Measured properties

Experiment gives Pu (mean over 0-100 °C, 273 to 373 K) a heat capacity of 34 J/(mol K).
Experiment gives ZnSO4(H2O)6 (291 K) a heat capacity of 338 J/(mol K).
Experiment gives K (273 to 295 K) a heat capacity of 31 J/(mol K).
Experiments find that Cu (mean over 0-100 °C, 273 to 373 K) has a heat capacity of 24 J/(mol K).
Experiments find that Li2O2 (298 K) has a heat capacity of 71 J/(mol K).
Experiment gives Fe (specific heat relative to water = 1, historical 1819 measurement) a heat capacity of 26 J/(mol K).
Experiment gives Sr2TiO4 (298 K) a heat capacity of 144 J/(mol K).
Experiment gives Na2SO4 (293 K) a heat capacity of 127 J/(mol K).
Experiments find that Ce (293 K) has a heat capacity of 29 J/(mol K).
Experiments find that MoSe2 (298.15 K) has a heat capacity of 71 J/(mol K).
Experiments find that Ni (Fm-3m, fcc, mean over 0-100 C, 273 to 373 K) has a heat capacity of 26 J/(mol K).
Experiments find that Pr (298 K) has a heat capacity of 28 J/(mol K).
Experiments find that Gd (293 K) has a heat capacity of 38 J/(mol K).
Experiments find that NaNO3 has a heat capacity of 100 J/(mol K).
Experiment gives V (mean over 0 to 100 °C, 273 to 373 K) a heat capacity of 26 J/(mol K).
Experiments find that BaO (298 K) has a heat capacity of 48 J/(mol K).